Values from experiment

By experiment, one obtains for KH2PO4 (approximate, stated to coincide with glow peak temperature) a ferroelectric Curie temperature of 123 K.
By experiment, one obtains for Ba5HoTi3V7O30 (ceramic, at 1 kHz) a ferroelectric Curie temperature of 513 K.
By experiment, one obtains for Ba2NaNb3.25Ta1.75O15 (tungsten bronze) a ferroelectric Curie temperature of 550 K.
Measurements on FeVO4 (P-1, polycrystal, spin-spiral induced ferroelectricity) yield a ferroelectric Curie temperature of 15 K.
Measurements on Pb0.974Ge0.026Te (5.2e+17 carriers per cm³, p-type, from soft-mode frequency, cubic to rhombohedral) yield a ferroelectric Curie temperature of 53 K.
By experiment, one obtains for Li0.1Na0.9NbO3 (ceramic, on heating) a ferroelectric Curie temperature of 625 K.
By experiment, one obtains for RbH2AsO4 (KH2PO4 type) a ferroelectric Curie temperature of 110 K.
Measurements on BaTiO3 (tetragonal perovskite, tetragonal to cubic transition) yield a ferroelectric Curie temperature of 393 K.
By experiment, one obtains for Sr1.25Ba3.75Nb10O30 (tetragonal tungsten bronze, diffuse transition, approximate) a ferroelectric Curie temperature of 469 K.
Measurements on RbH2AsO4 yield a ferroelectric Curie temperature of 110 K.
Measurements on SrTiO3 (oxygen-18 isotope substituted, relaxor, approximate) yield a ferroelectric Curie temperature of 23 K.
Measurements on BaTiO3 (ceramic, permittivity maximum at 1 kHz) yield a ferroelectric Curie temperature of 399 K.
Measurements on Pb(Fe0.5Nb0.5)O3 yield a ferroelectric Curie temperature of 387 K.
Measurements on BaTiO3 (perovskite, cubic to tetragonal transition) yield a ferroelectric Curie temperature of 393 K.
By experiment, one obtains for SrBi2(Nb0.3333Ta0.6667)2O9 (lambda-transition maximum) a ferroelectric Curie temperature of 585 K.
By experiment, one obtains for Cd0.9Zn0.1Te (from dielectric anomaly) a ferroelectric Curie temperature of 393 K.
By experiment, one obtains for BiMn3Cr4O12 (A-site-ordered perovskite) a ferroelectric Curie temperature of 135 K.
Measurements on Sr3Nb4TiO15 (tetragonal tungsten bronze type) yield a ferroelectric Curie temperature of 403 K.
Measurements on Cd0.9Zn0.1Te (zincblende) yield a ferroelectric Curie temperature of 393 K.
By experiment, one obtains for Pb5Ge3O11 (transition or Curie-Weiss temperature, source does not distinguish) a ferroelectric Curie temperature of 450 K.
Measurements on BaTiO3 (cubic to tetragonal transition) yield a ferroelectric Curie temperature of 401 K.
Measurements on K4Fe(CN)6(H2O)3 yield a ferroelectric Curie temperature of 247 K.
By experiment, one obtains for BaTi2O5 (polycrystal, (010)-oriented, arc-melted) a ferroelectric Curie temperature of 720 K.
By experiment, one obtains for NH4Fe(SO4)2(H2O)12 a ferroelectric Curie temperature of 83 K.